When FeTiO3 (R-3, ilmenite, approximate, inclusion in steel) is measured, the Vickers hardness is 630 kgf/mm².
Researchers measured Mo2C (β, microhardness, HV 0.05 load) and found that its Vickers hardness is 1500 kgf/mm².
Researchers measured (ZrO2)0.97(Y2O3)0.03 (film, tetragonal, flame-sprayed coating on steel, porosity below 1%) and found that its Vickers hardness is 766 kgf/mm².
When Nb0.5W0.5 (arc-cast) is measured, the Vickers hardness is 480 kgf/mm².
Researchers measured Fe3O4 (Fd-3m, magnetite, 100 g load, polished with MgO on lead lap) and found that its Vickers hardness is 554 kgf/mm².
Researchers measured Al2O3 (ceramic, α, conventionally sintered bulk) and found that its Vickers hardness is 1900 kgf/mm².
Researchers measured NH4H2PO4 (I-42d, KDP structure, along c) and found that its Vickers hardness is 83.3 kgf/mm².
When Pb (film, electrodeposited, 5 g load) is measured, the Vickers hardness is 7 kgf/mm².
When Na(ClO3)0.56(BrO3)0.44 (75 g load) is measured, the Vickers hardness is 174 kgf/mm².
Researchers measured Pt0.923Ti0.077 (solution treated at 1000 C, 2 wt% Ti) and found that its Vickers hardness is 180 kgf/mm².
Researchers measured Ir and found that its Vickers hardness is 220 kgf/mm².
When Al2O3 (ceramic, HV0.1, medical grade, grain size 3.2 um) is measured, the Vickers hardness is 1900 kgf/mm².